Experimental results

ZnSe (at 548 nm, cubic -43m) was studied experimentally, and its refractive index equals 2.66. As measured, PbF2 (at 500 nm, 298 K) is found to have a refractive index of 1.78. As measured, KH2PO4 (at 589 nm, tetragonal, along c, 298 K) is found to have a refractive index of 1.4682. As measured, CaF2 (infrared) is found to have a refractive index of 1.28.